Values from experiment

Experiment gives CaSeO4 (I41/a, tetragonal) a density of 3.93 g/cm³.

Experiments find that Fe4Mn20P16O66(H2O)27 (landesite) has a density of 3.026 g/cm³.